Q: What quadrupole splitting has been measured for Fe1.6SiO4 (olivine, octahedral Fe2+, for Fe, 290 K)?
A: 2.75 mm/s.

Q: What quadrupole splitting has been measured for ScTaTe6O16 (for Te, 80 K)?
A: 7.32 mm/s.

Task: give the experimental result for Fe4N (γ', face-centre Fe site I, intensity 2, for Fe, 298 K).
Answer: quadrupole splitting 0.22 mm/s

Task: give the experimental result for SrFe9Cr3O19 (2b site, paramagnetic, for Fe, 800 K).
Answer: quadrupole splitting 2.06 mm/s

Q: What quadrupole splitting has been measured for Fe2O3 (film, hematite, 2-epsilon of magnetic sextet, printed negative, for Fe, 298 K)?
A: 0.2 mm/s.

Task: give the experimental result for TeO2 (for Te).
Answer: quadrupole splitting 6.63 mm/s

Q: What quadrupole splitting has been measured for FeSi2 (Cmce, beta, first doublet, for Fe, 298 K)?
A: 0.41 mm/s.

Q: What quadrupole splitting has been measured for Na2Fe5Si8O22(OH)2 (riebeckite, Fe2+ at M1 site, for Fe, 298 K)?
A: 2.83 mm/s.

Task: give the experimental result for Na2Fe5Si8O24H2 (riebeckite, Fe2+ at M(3), for Fe, 298 K).
Answer: quadrupole splitting 2.32 mm/s

Task: give the experimental result for Mg1.34Fe0.66SiO4 (Pnma, olivine, Fe2+ at M1 site; lunar olivine, for Fe, 542 K).
Answer: quadrupole splitting 2.5 mm/s

Q: What quadrupole splitting has been measured for LiFeSnO4 (Pnma, powder, high-temperature ramsdellite form, for Fe, 295 K)?
A: 0.433 mm/s.

Q: What quadrupole splitting has been measured for KAuBr4 (liquid helium temperature, for Au)?
A: 1.13 mm/s.

Q: What quadrupole splitting has been measured for CaLaBa(Cu0.93Fe0.07)3O7 (P4/mmm, polycrystal, tetragonal, species F, new after aging 12 years, for Fe, 298 K)?
A: 1.56 mm/s.

Task: give the experimental result for FeNb0.6W0.4O4 (Fe3+ doublet, for Fe, 300 K).
Answer: quadrupole splitting 0.51 mm/s

Task: give the experimental result for YFe2 (amorphous, for Fe, 300 K).
Answer: quadrupole splitting 0.423 mm/s

Q: What quadrupole splitting has been measured for FeNiAlO4 (Fd-3m, disordered spinel, Fe3+ on A sites, for Fe)?
A: 0.53 mm/s.

Q: What quadrupole splitting has been measured for Gd13.5Fe44.5B42 (for Fe, 4.2 K)?
A: 0.54 mm/s.

Task: give the experimental result for CaLaBaCu2.79Fe0.21O7 (P4/mmm, doublet B, Fe at Cu(1) site, fivefold pyramidal oxygen coordination, for Fe, 298 K).
Answer: quadrupole splitting 1.2 mm/s

Q: What quadrupole splitting has been measured for Ti0.95Fe0.05O2 (P42/mnm, polycrystal, rutile, Fe3+ paramagnetic doublet, for Fe, 4.3 K)?
A: 0.8 mm/s.

Q: What quadrupole splitting has been measured for Fe5(PO3OH)2(PO4)2(H2O)4 (powder, hureaulite, Fe(1) site, for Fe, 295 K)?
A: 1.38 mm/s.

Task: give the experimental result for Ge0.70Te0.30 (amorphous, film, mean value, as-sputtered, for Te).
Answer: quadrupole splitting 5.57 mm/s

Task: give the experimental result for Sn3BrF5 (for Sn).
Answer: quadrupole splitting 1.18 mm/s

Q: What quadrupole splitting has been measured for Cu2FeSnS4 (tetragonal, for Fe, 4.2 K)?
A: 2.7 mm/s.

Task: give the experimental result for Fe3(PO4)2(H2O)8 (vivianite, Fe2+ at M2 site, for Fe).
Answer: quadrupole splitting 3.15 mm/s

Q: What quadrupole splitting has been measured for FeS2 (Pa-3, pyrite, for Fe, 77 K)?
A: 0.61 mm/s.

Q: What quadrupole splitting has been measured for NH4TeF5 (for Te, 80 K)?
A: 6.25 mm/s.

Task: give the experimental result for SrFe10O19 (P63/mmc, powder, magnetoplumbite, 4f2 site, nominal Fe-deficient composition, for Fe, 298 K).
Answer: quadrupole splitting 0.22 mm/s

Q: What quadrupole splitting has been measured for IrO2 (for Ir)?
A: 2.73 mm/s.

Q: What quadrupole splitting has been measured for BaFe11.5Mn0.5O19 (powder, hexaferrite, 12k site, magnetic sextet, for Fe, 300 K)?
A: 0.4 mm/s.

Task: give the experimental result for GdRh6Al6 (I4/mmm, ThMn12 type, for Gd).
Answer: quadrupole splitting 0.95 mm/s

Task: give the experimental result for FeNb0.8W0.2O4 (intermediate-valence Fe doublet, for Fe, 300 K).
Answer: quadrupole splitting 0.72 mm/s

Q: What quadrupole splitting has been measured for SnO (tetragonal, for Sn)?
A: 1.48 mm/s.